Experiments find that ZrV2O7 (Pa-3, ceramic, cubic, 298 K) has a unit cell of a = 8.752 Å.
Experiment gives YRu2Ge2 (CeAl2Ga2 type) a unit cell of a = 4.225 Å, c = 9.837 Å.
Experiment gives Ba2Sb2Ni3Fe8O22 (P-3m1, powder, 6L ferrite) a unit cell of a = 5.882 Å, c = 14.237 Å.
Experiments find that CsPuF6 (R-3, rhombohedral, CsUF6 isostructural) has a unit cell of a = 8.006 Å, c = 8.37 Å.
Experiments find that KPdF3 (orthorhombic, GdFeO3 type) has a unit cell of a = 5.98 Å, b = 6 Å, c = 8.5 Å.
Experiment gives Ca(Tb0.5Ta0.5)O3 (monoclinic) a unit cell of a = 4.03 Å, b = 4.03 Å, c = 4.03 Å.
Experiment gives LaKMn0.85Fe0.15MoO6 (polycrystal, orthorhombic double perovskite, 298 K) a unit cell of a = 10.439 Å, b = 9.962 Å, c = 13.057 Å.
Experiment gives DyAlO3 (orthorhombic perovskite type) a unit cell of a = 5.21 Å, b = 5.31 Å, c = 7.4 Å.
Experiment gives MnAl(PO3OH)2(OH)(H2O)6 (sinkankasite, triclinic) a unit cell of a = 9.59 Å.
Experiments find that MoB2 (P6/mmm, C32 (AlB2 type)) has a unit cell of a = 3.039 Å, c = 3.055 Å.
Experiment gives BaZrO3 (E2_1 (perovskite type), listed as cubic) a unit cell of a = 4.19 Å.
Experiments find that BeCl2(H2O)4.5 (monoclinic) has a unit cell of a = 6.48 Å, b = 13.19 Å, c = 7.9 Å.
Experiment gives Ba2FeF6 (tetragonal cell) a unit cell of a = 4.15 Å, c = 16.08 Å.
Experiments find that CaAl2Si4O12(H2O)4 (laumontite, c-unique setting, gamma 111.9 deg) has a unit cell of a = 7.549 Å, b = 14.74 Å, c = 13.072 Å.
Experiment gives NaNbO3 (perovskite) a unit cell of a = 3.898 Å.
Experiments find that Fe0.72Pt0.28 has a unit cell of a = 3.749 Å.
Experiments find that La (Fm-3m, β, fcc, phase stable 310-868 C) has a unit cell of a = 5.303 Å.
Experiments find that Li2TeO3 (monoclinic) has a unit cell of a = 5.069 Å, b = 9.566 Å, c = 13.727 Å.
Experiments find that Y0.7Ca0.3Ba2Cu3O6.25 (polycrystal) has a unit cell of a = 3.866 Å, c = 11.799 Å.
Experiments find that KBr (Fm-3m, NaCl structure) has a unit cell of a = 6.586 Å.
Experiment gives Tl2Ba2CaCu2O8 a unit cell of a = 3.858 Å.
Experiments find that Os (hexagonal) has a unit cell of a = 2.74 Å, c = 4.33 Å.
Experiment gives CeFeAsO0.75H0.25 (P4/nmm, ZrCuSiAs type) a unit cell of a = 3.97 Å, c = 8.61 Å.
Experiments find that VC0.88 (Fm-3m, NaCl type, carbon-saturated carbide) has a unit cell of a = 4.159 Å.
Experiments find that Mg2Al4Si5O18 (powder, cordierite, 298 K) has a unit cell of a = 9.784 Å, c = 9.349 Å.
Experiments find that Cs2CuCl2Br2 (orthorhombic, 20 K) has a unit cell of a = 9.948 Å, b = 7.633 Å, c = 12.56 Å.
Experiment gives IrSi (MnP type) a unit cell of a = 5.558 Å, b = 3.221 Å, c = 6.267 Å.
Experiment gives CeSn3 (Pm-3m, ordered Cu3Au type) a unit cell of a = 4.722 Å.
Experiment gives ZrBr2 (trigonal) a unit cell of a = 3.52 Å, c = 20.56 Å.
Experiment gives SiO2 (coesite) a unit cell of a = 7.15 Å, b = 12.4 Å, c = 7.15 Å.
Experiment gives USn3 (Pm-3m, AuCu3 type) a unit cell of a = 4.63 Å.
Experiment gives PrN (Fm-3m, NaCl type, structure type probable) a unit cell of a = 5.16 Å.